Reported measurements

[experimental] BaTiO3 (at 546 nm, tetragonal (4mm), along c): refractive index = 2.37
[experimental] PbAlF3(OH)2 (P-1, at 589 nm, artroeite, least principal value): refractive index = 1.629
[experimental] Ca(NO3)2(H2O)4 (at 589 nm): refractive index = 1.498
[experimental] LiNbO3 (trigonal 3m, along c): refractive index = 2.187
[experimental] CaHAsO4 (at 589 nm, weilite, middle principal value): refractive index = 1.677
[experimental] KH2AsO4: refractive index = 1.567
[experimental] Fe3(PO4)2(H2O)8 (at 589 nm, vivianite, greatest principal value): refractive index = 1.63
[experimental] KAl3Si3O10(OH)2 (at 535 nm, muscovite, middle principal value): refractive index = 1.5967